Reported measurements

In the laboratory, Ir0.69Y0.31 shows a superconducting temperature of 1.44 K.
In the laboratory, PbMo6S8 (film, sputtered on Mo, annealed) shows a superconducting temperature of 14 K.
According to lab measurements, PrOs4Sb12 (sample 2, upper of two jumps) has a superconducting temperature of 1.85 K.
According to lab measurements, Tl1.7Ca0.9Ba2Cu2.3O8.1 (Tl2122, body-centered tetragonal) has a superconducting temperature of 108 K.
According to lab measurements, TaC (Fm-3m, B1 (NaCl), maximum reported, may be off-stoichiometric) has a superconducting temperature of 10.1 K.
According to lab measurements, Sr2RuO4 (sample-dependent, NQR sample with lower Tc) has a superconducting temperature of 0.7 K.
According to lab measurements, Tl2Ba2Ca2Cu3O10 (film, 2223, zero-resistance temperature, thin film) has a superconducting temperature of 117 K.
According to lab measurements, ZrN has a superconducting temperature of 10.7 K.